AlAs (F-43m, sphalerite, average between LO phonon and gap (n infinity), 298 K) by measurement -> refractive index 2.86
NaAlSiO4 (at 589 nm, carnegieite, least principal value) by measurement -> refractive index 1.509